Values from experiment

Task: give the experimental result for Cr2B (293 K).
Answer: resistivity 52 μΩ cm